Laboratory data

Pr0.7Ca0.3MnO3 (CE-type, charge/orbital ordered ground state) by measurement -> magnetic order antiferromagnetic
HoCoAl (P63/mmc, MgZn2 type) by measurement -> magnetic order ferromagnetic
GdNiGe2 (Cmcm, CeNiSi2 type) by measurement -> magnetic order antiferromagnetic
CrAs (F-43m, film, zincblende, MBE film on GaAs(001), 298 K) by measurement -> magnetic order ferromagnetic
Cu(NH4)2Br4(H2O)2 by measurement -> magnetic order ferromagnetic
CeCu2In (Fm-3m, L2_1 Heusler) by measurement -> magnetic order antiferromagnetic
Cs2CoCl4 (quasi-1D XY chains, ordered below 0.222 K) by measurement -> magnetic order antiferromagnetic
NiCr2O4 by measurement -> magnetic order ferrimagnetic
Tb (P63/mmc, α, hcp, collinear, moments in basal plane; helical antiferromagnet between Curie and Néel temperatures) by measurement -> magnetic order ferromagnetic
Er0.187Ho0.813Rh4B4 (reentrant superconductor, ferromagnetic below lower transition) by measurement -> magnetic order ferromagnetic
Ni3Al (Pm-3m, Cu3Au type, weak itinerant) by measurement -> magnetic order ferromagnetic
NpFe4P12 (Im-3, filled skutterudite) by measurement -> magnetic order ferromagnetic
Er (hexagonal, lowest-temperature phase) by measurement -> magnetic order ferromagnetic
La(Fe0.86Si0.14)13 by measurement -> magnetic order ferromagnetic
Cr (Im-3m, bcc, collinear sinusoidal spin density wave) by measurement -> magnetic order antiferromagnetic
Y3Fe5O12 (Ia-3d, garnet) by measurement -> magnetic order ferrimagnetic